Measured properties

- Mn (298 K): heat capacity (lab-measured) 26.32 J/(mol K)